Values from experiment

- MgO (cubic): unit cell (lab-measured) a = 4.216 Å